Values from experiment

When Se (P3221, trigonal, polymeric chain) is measured, the unit cell is a = 4.36 Å, c = 4.95 Å.

Researchers measured (NH4)2RhCl5(H2O) and found that its unit cell is a = 13.77 Å, b = 9.79 Å, c = 7.06 Å.

Researchers measured CuMgAs (P4/nmm, C38) and found that its unit cell is a = 3.95 Å, c = 6.22 Å.

Researchers measured Ca (Im-3m, β, bcc, high-temperature phase, above 443 C) and found that its unit cell is a = 4.48 Å.

When TlClO3 (R3m) is measured, the unit cell is a = 6.09 Å, c = 8.09 Å.

Researchers measured Li0.5Cr0.5Fe2O4 (ceramic, spinel, unirradiated) and found that its unit cell is a = 8.24 Å.

Researchers measured RbBiNb2O7 (Dion-Jacobson) and found that its unit cell is a = 11.23 Å, b = 5.39 Å, c = 5.46 Å.

Researchers measured Ag2S (α, monoclinic) and found that its unit cell is a = 4.23 Å.